Reported measurements

- (NH4)3Tc2Cl8(H2O)2: density (experimental) 2.3 g/cm³
- LiNiVO4 (Fd-3m, spinel): density (experimental) 4.328 g/cm³
- Gd3NiSi2 (Pnma, X-ray density): density (experimental) 7.27 g/cm³
- (N2H5)2GeF6 (monoclinic, specific gravity relative to water at 25 C, 298 K): density (experimental) 2.406 g/cm³
- Mg0.78Al0.75B14 (ceramic, theoretical density from lattice parameters): density (experimental) 2.58 g/cm³
- Mg6Cr2(OH)16CO3(H2O)4 (stichtite): density (experimental) 2.2 g/cm³
- CoI2 (P-3m1, C6): density (experimental) 5.584 g/cm³
- NdS (cubic, theoretical density): density (experimental) 6.36 g/cm³